Experiments find that Mn2TiO4 (α, Mn II and Mn III sites, for Mn) has an ordered moment of 4.8 μB.
Experiments find that FePd3 (Pm-3m, Cu3Au type, for Pd, 300 K) has an ordered moment of 0.51 μB.
Experiments find that CePd2Si2 (for Ce) has an ordered moment of 0.66 μB.
Experiments find that Nd0.45Y0.55MnO3 (c component amplitude of incommensurate cycloid, for Mn, along c, 2 K) has an ordered moment of 2.1 μB.
Experiments find that Nd2Fe11.96Si2.04B (P42/mnm, 16k2 site, for Fe, 8 K) has an ordered moment of 2 μB.
Experiments find that Sr2CuO2Cl2 (for Cu) has an ordered moment of 0.34 μB.
Experiment gives Eu (Im-3m, polycrystal, bcc, helical model, possible impurity influence, for Eu) an ordered moment of 5.9 μB.
Experiment gives Ho(Ir0.7Rh0.3)4B4 (P42/nmc, CeCo4B4 type, for Ho, along c, 1.5 K) an ordered moment of 9.6 μB.
Experiment gives MnUO4 (Imma, orthorhombic, for Mn, 4.2 K) an ordered moment of 4.88 μB.
Experiment gives NpCo2 (Fd-3m, MgCu2 type, for Np) an ordered moment of 0.55 μB.
Experiment gives Y2Fe14B (Fe2 site, for Fe, 4.2 K) an ordered moment of 1.95 μB.
Experiment gives V2O3 (monoclinic, low-temperature phase, for V) an ordered moment of 1.2 μB.
Experiments find that La0.9Ba0.1Mn0.9Ti0.1O3 (Pnma, orthorhombic perovskite, antiferromagnetic component only, for Mn, 4.2 K) has an ordered moment of 2.9 μB.
Experiment gives Mn (I-43m, α, approximate, averaged over sites, for Mn, 0 K) an ordered moment of 0.5 μB.
Experiment gives Pr0.89Fe4Sb12 (filled skutterudite, zero field, not saturated at 1 K, for Pr, 1 K) an ordered moment of 0.29 μB.
Experiment gives UOSe (P4/nmm, for U, 4.2 K) an ordered moment of 2.2 μB.
Experiments find that Fe3O4 (A (tetrahedral) site, 1.2% Ti, room temperature uncertain, for Fe, 298 K) has an ordered moment of 3.82 μB.
Experiments find that CsMnCl3(H2O)2 (for Mn, 0 K) has an ordered moment of 4 μB.
Experiments find that Fe7S8 (powder, monoclinic 4C pyrrhotite, for Fe, 298 K) has an ordered moment of 2.993 μB.
Experiments find that PrFeAsO (for Fe) has an ordered moment of 0.35 μB.
Experiments find that HoCo2Ge2 (for Ho) has an ordered moment of 8.64 μB.
Experiments find that Y2Fe13.72Si0.28B (P42/mnm, 4e site, for Fe, 8 K) has an ordered moment of 2.4 μB.
Experiments find that NiSO4 (CrVO4 type, for Ni) has an ordered moment of 2.1 μB.
Experiment gives HoPd2Si2 (helicoidal magnetic order, for Ho, 4.2 K) an ordered moment of 10.2 μB.